KCe(MoO4)2 (I41/a, scheelite) by measurement -> unit cell c = 12.06 Å
NdCrO3 (orthorhombic, Pbnm setting) by measurement -> unit cell a = 5.425 Å, b = 5.478 Å, c = 7.694 Å
CuSe3I (rhombohedral, hexagonal cell) by measurement -> unit cell a = 14.083 Å, c = 14.187 Å
C2N2(CH2) (defect wurtzite) by measurement -> unit cell a = 7.625 Å, b = 4.49 Å, c = 4.047 Å
Y (P63/mmc, hcp) by measurement -> unit cell a = 3.64 Å, c = 5.744 Å
SmI3 (R-3) by measurement -> unit cell a = 7.61 Å, c = 20.65 Å
Ba2Ge2Te5 (orthorhombic) by measurement -> unit cell c = 9.944 Å
Mn (β-Mn) by measurement -> unit cell a = 6.314 Å